Measured properties

When PbSe (fcc, 0 K) is measured, the band gap is 0.2 eV.
When GaSb (cubic, direct, 4.2 K) is measured, the band gap is 0.8 eV.
Researchers measured AlAs (F-43m, zincblende, conduction band minimum at X, 300 K) and found that its band gap is 2.1 eV.
Researchers measured AlSb (cubic, indirect, 4.2 K) and found that its band gap is 1.7 eV.